Laboratory data

As2S3 (amorphous, at 5000 nm, type B glass) | experimental | refractive index 2.386
SiO2 (α-quartz, single value) | experimental | refractive index 1.549
LiNbO3 (at 100000 nm, in the basal plane) | experimental | refractive index 8.57
LaF3 (at 589 nm, hexagonal, in the basal plane, 298 K) | experimental | refractive index 1.605
LiNbO3 (film, liquid phase epitaxy film on c-LiTaO3) | experimental | refractive index 2.288
NaCl (long-wavelength limit, n infinity) | experimental | refractive index 1.528
LiNbO3 (at 633 nm, ferroelectric, 3m, in the basal plane) | experimental | refractive index 2.286
Al (at 632.8 nm) | experimental | refractive index 1.37
LiB3O5 (Pna21, at 532 nm, greatest principal value) | experimental | refractive index 1.6212
SiC (at 514.5 nm, hexagonal, along c, 298 K) | experimental | refractive index 2.7261
CaFeSi2O6 (at 589 nm, hedenbergite, least principal value) | experimental | refractive index 1.74
HgI2 (at 589 nm) | experimental | refractive index 2.5
GaAs (at 1060 nm, zincblende) | experimental | refractive index 3.5
KAlSi3O8 (at 589 nm, microcline, single mean value for anisotropic crystal) | experimental | refractive index 1.53
KI (infrared optical material) | experimental | refractive index 1.63
NaLaSiO4 (at 589 nm, hexagonal, in the basal plane) | experimental | refractive index 1.867
KH2PO4 (I-42d, at 1064 nm, in the basal plane, 298 K) | experimental | refractive index 1.494
CuInS2 (I-42d, at 900 nm, roquesite, in the basal plane) | experimental | refractive index 2.7907
Ca5O4Cl2(H2O)14 (at 589 nm, middle principal value) | experimental | refractive index 1.532
GeO2 (at 589 nm, quartz type, least principal value) | experimental | refractive index 1.695
MgSiO3 (at 589 nm, enstatite, least principal value) | experimental | refractive index 1.656
Ca2Mn(AsO4)2(H2O)2 (at 589 nm, parabrandtite, greatest principal value) | experimental | refractive index 1.751
LiOH(H2O) (at 589 nm, monoclinic, least principal value, 298 K) | experimental | refractive index 1.46
CdCr2S4 (polycrystal, at 10000 nm, hot-pressed) | experimental | refractive index 2.84
CsI (Pm-3m, at 10600 nm, CsCl type) | experimental | refractive index 1.74
Na2B4O7(H2O)5 (single listed value) | experimental | refractive index 1.461
KAlSi2O6 (I41/a, at 589 nm, leucite, along c) | experimental | refractive index 1.509
NaAlSi3O8 (at 589 nm, low albite, middle principal value) | experimental | refractive index 1.529
MgSO4(H2O)7 (at 718 nm, least principal value, 293 K) | experimental | refractive index 1.4295
La0.64Ce1.02Pr0.09Nd0.25(CO3)3(H2O)4 (P21212, at 589 nm, calkinsite, natural mineral, least principal value) | experimental | refractive index 1.569
SiC (at 619.9 nm, hexagonal, in the basal plane) | experimental | refractive index 2.634
KAlSi2O6 (at 589 nm, leucite) | experimental | refractive index 1.5085